Laboratory data

Au2P3 | experimental | unit cell a = 5.865 Å, b = 14.435 Å, c = 4.671 Å
Na2CeO3 (α, cubic) | experimental | unit cell a = 4.82 Å
KLiSO4 (H1_4) | experimental | unit cell a = 5.14 Å, c = 8.62 Å
MgTiO3 (R3c, powder, LiNbO3-type, quenched from 21 GPa and 1600 °C, measured at ambient pressure) | experimental | unit cell a = 5.077 Å, c = 13.716 Å
CaMnMg2(H2O)8Fe2(OH)2(PO4)4 (jahnsite) | experimental | unit cell a = 14.94 Å, b = 7.14 Å, c = 9.93 Å
UO3 (Pm-3m, ReO3 type) | experimental | unit cell a = 4.156 Å
(Mn0.983Fe0.017)2O3 (Ia-3, cubic bixbyite, 296 K) | experimental | unit cell a = 9.415 Å
LiIO3 (E2_3) | experimental | unit cell a = 5.48 Å, c = 5.17 Å
Tl2PbFe(NO2)6 (J2_1 or related structure) | experimental | unit cell a = 10.39 Å
ZnF2 (P42/mnm, rutile) | experimental | unit cell a = 4.73 Å, c = 3.146 Å
SrVO(SiO3)2 (haradaite) | experimental | unit cell a = 7.06 Å, b = 14.64 Å, c = 5.33 Å
Ag0.7Rh0.3 (Fm-3m, film, fcc, metastable, ion-beam mixed multilayers) | experimental | unit cell a = 4.052 Å
Fe (terrestrial native iron) | experimental | unit cell a = 2.866 Å
LaBr3 (P63/m) | experimental | unit cell a = 7.971 Å, c = 4.522 Å
Si3N4 (α, trigonal) | experimental | unit cell c = 5.615 Å
AlBiO3 (tetragonal perovskite, cell of 8 formula units) | experimental | unit cell a = 7.61 Å, c = 7.94 Å
CeV2Al20 (Fd-3m, CeCr2Al20 type) | experimental | unit cell a = 14.55 Å
C (film, graphite, polycrystalline few-layer film on 3C-SiC/Si(111)) | experimental | unit cell c = 6.78 Å
C12AsF6(HF) (first-stage graphite intercalation compound) | experimental | unit cell c = 8 Å
La2GeS5 (monoclinic, La2GeS5 type, monoclinic angle is gamma (unique axis c)) | experimental | unit cell a = 7.893 Å
U3O8 (orthorhombic cell, preliminary) | experimental | unit cell c = 4.15 Å
Ca0.12WO3 (cubic perovskite bronze) | experimental | unit cell a = 3.796 Å
Pb11As17S36 (acentric baumhauerite) | experimental | unit cell a = 22.8 Å, b = 8.36 Å, c = 7.89 Å
NaFeO2 (R-3m, α) | experimental | unit cell a = 3.027 Å, c = 16.12 Å
Tl(UO2)(HSeO3)(SeO3) (P21/n setting) | experimental | unit cell a = 8.364 Å, b = 10.346 Å, c = 9.834 Å
TiO2 (brookite) | experimental | unit cell a = 5.455 Å, b = 9.181 Å
ZrMn2 (P63/mmc, C14) | experimental | unit cell a = 5.026 Å, c = 8.258 Å
Mn0.715V1.43Ti0.57O4 (Fd-3m, spinel, cation-deficient spinel) | experimental | unit cell a = 8.532 Å
UMo5O12(OH)10 (mourite) | experimental | unit cell a = 24.443 Å, b = 7.182 Å, c = 9.901 Å
TmNi2Ge2 (CeAl2Ga2 type) | experimental | unit cell a = 4.003 Å, c = 9.724 Å
Li2S (Fm-3m, antifluorite) | experimental | unit cell a = 5.708 Å
Ag2MnSnS4 (monoclinic) | experimental | unit cell c = 8.222 Å